By experiment, one obtains for Kr (solid, band gap minus photoemission threshold) an electron affinity of 0.3 eV.
Measurements on MgO yield an electron affinity of 1.2 eV.
Measurements on PbSe yield an electron affinity of 4.2 eV.
Measurements on GaAs (300 K) yield an electron affinity of 4.07 eV.
Measurements on Si (298 K) yield an electron affinity of 4.03 eV.
Measurements on ZnO (from conduction band level) yield an electron affinity of 4.1 eV.
By experiment, one obtains for Cs3Sb (film, cubic, p-type photocathode, Cs-covered surface, approximate, 298 K) an electron affinity of 0.45 eV.
By experiment, one obtains for Cs2O (n-type, approximate) an electron affinity of 0.4 eV.
By experiment, one obtains for Rb3Sb (cubic, p-type photocathode) an electron affinity of 1.2 eV.
By experiment, one obtains for AlSb ((110) face, 300 K) an electron affinity of 3.6 eV.
By experiment, one obtains for ZnGeP2 an electron affinity of 3.58 eV.
By experiment, one obtains for ZnO (approximate value) an electron affinity of 4.2 eV.